Ag2Pb3Sb6S13 (ramdohrite) | experimental | unit cell a = 13.04 Å, b = 19.15 Å, c = 25.74 Å
C (graphite) | experimental | unit cell a = 2.464 Å
LiNi0.5Mn0.5O2 (LiFeO2 type (NaCl superstructure or random)) | experimental | unit cell a = 4.137 Å
Sr5Co3F19 | experimental | unit cell a = 14.241 Å, c = 7.296 Å
ThPd4 (Pm-3m, powder, L1_2 (Cu3Au type)) | experimental | unit cell a = 4.11 Å
MgF2 (P42/mnm, rutile, 298 K) | experimental | unit cell a = 4.623 Å, c = 3.052 Å
Mn2Er8(SiO4)6O2 (P63/m, apatite) | experimental | unit cell a = 9.3 Å, c = 6.65 Å
K2SrCo(NO2)6 | experimental | unit cell a = 10.25 Å
Zn2Hg2SF6 (cubic) | experimental | unit cell a = 10.78 Å
Fe7Si8O22(OH)2 (grunerite) | experimental | unit cell a = 9.564 Å, b = 18.39 Å, c = 5.339 Å
Pb4Te6Nb10O41 | experimental | unit cell a = 23.34 Å, b = 20.068 Å, c = 7.472 Å
Mn1.4Fe0.6SiS4 (olivine type) | experimental | unit cell a = 12.651 Å, b = 7.361 Å, c = 5.899 Å
C (R-3m, rhombohedral graphite) | experimental | unit cell a = 2.461 Å, c = 10.072 Å
Se (α-monoclinic) | experimental | unit cell a = 9.054 Å, b = 9.083 Å
NdBa0.5Sr0.5Co1.8Cu0.2O5 (P4/mmm, powder, tetragonal double perovskite, oxygen content 5+delta) | experimental | unit cell a = 3.843 Å, c = 7.687 Å
BaAl2Si3O10(H2O)4 (P-421m, edingtonite, tetragonal, natural mineral, Old Kilpatrick, minor Ca, Na, K) | experimental | unit cell a = 9.584 Å, c = 6.524 Å
NdTeF (P4/nmm, PbFCl type) | experimental | unit cell a = 4.487 Å, c = 7.345 Å
Ca3Fe2O6(CaSO3)(H2O)12 (R-3c, AFm, rhombohedral) | experimental | unit cell a = 5.903 Å
Co3C (cementite type) | experimental | unit cell a = 4.53 Å, b = 5.09 Å, c = 6.74 Å
EuIr2 (Fd-3m, C15 Laves phase (Cu2Mg type)) | experimental | unit cell a = 7.566 Å
MgRh1.25Fe0.75O4 (Fd-3m, polycrystal, spinel) | experimental | unit cell a = 8.446 Å
LiW3O9F (orthorhombic bronze) | experimental | unit cell a = 12.716 Å, b = 15.23 Å, c = 7.288 Å
Pb0.5Fe3(SO4)2(OH)6 (plumbojarosite, trigonal) | experimental | unit cell c = 33.758 Å
LiCu2Sn (P63/mmc, ReB3 type superstructure) | experimental | unit cell a = 4.303 Å, c = 7.637 Å
AuMg3 (hP8) | experimental | unit cell a = 4.64 Å
HoB2C2 (P-42c, tetragonal) | experimental | unit cell a = 3.78 Å, c = 7.074 Å
PdSe2Br6 | experimental | unit cell a = 7.21 Å, b = 9.21 Å, c = 8.43 Å
TmFe4B (P6/mmm, CeCo4B type, 298 K) | experimental | unit cell a = 5.031 Å
Y3Al5O12 (cubic) | experimental | unit cell a = 12 Å
FeSe (NiAs type) | experimental | unit cell a = 3.644 Å, c = 5.97 Å
Be2BO3(OH)(H2O) (berborite-2T) | experimental | unit cell a = 4.431 Å, c = 10.663 Å
GeS2 (orthorhombic) | experimental | unit cell a = 11.67 Å, b = 22.3 Å, c = 6.87 Å